Reported measurements

By experiment, one obtains for Co2Al5 (298 K) a formation enthalpy of -70 kcal/mol. By experiment, one obtains for Na2CO3 (298 K) a formation enthalpy of -272 kcal/mol.